Take the forbidden gap of PdS to be 1.6 eV.

RuAsS has a 1.2 eV forbidden gap.